formula & method & thermal conductivity [W/(m K)] \\
\hline
Mg (99.6% pure, 273.15 K) & experiment & 144.21 \\
Fe (commercially pure metal, 293 K) & experiment & 78 \\
ZrSiO4 (ceramic, dense, fine-grained, typical value, 373 K) & experiment & 5.8 \\
TaC (Fm-3m, ceramic, rock salt, 298 K) & experiment & 22.1 \\
Bi (polycrystal, rhombohedral, 273 K) & experiment & 8.22 \\
MgAl2O4 (Fd-3m, spinel, 373 K) & experiment & 13 \\
In (solid at the melting point) & experiment & 76 \\
MgO (298 K) & experiment & 59.8 \\
Ge (n-type doped, bare substrate, 300 K) & experiment & 58.4 \\
Pb0.96Cd0.04Se (polycrystal, lattice part, n-type, 1% Sb doped, 300 K) & experiment & 1.47 \\
Ge (crystalline, natural isotopic composition) & experiment & 58 \\
Al2O3 (ceramic, 99.5% pure, 3.89 g/cm3, 373 K) & experiment & 25.5 \\
Ba8Ga16Ge30 (clathrate, 300 K) & experiment & 1.8 \\
Si3N4 (ceramic, reaction-bonded from high-purity Si, 60 h heat treatment) & experiment & 177 \\
Mo2Ti2AlC3 (ceramic, 99% dense, 300 K) & experiment & 6.82 \\
Sn (average over an unstated temperature range, not a room-temperature value) & experiment & 75.07 \\
Ho0.5Er0.5PdSb1.05 (F-43m, half-Heusler, 298 K) & experiment & 3.1 \\
V (293 K) & experiment & 34.9 \\
Zn (573 K) & experiment & 104 \\
V (373 K) & experiment & 35.9 \\
Zr1.04N (ceramic, 11% porosity, 1800 K) & experiment & 23 \\
SiO2 (amorphous, silica glass, 298 K) & experiment & 1.38 \\
Be (298 K) & experiment & 201 \\
TiCoSb (half-Heusler, lattice part, undoped, 298 K) & experiment & 19 \\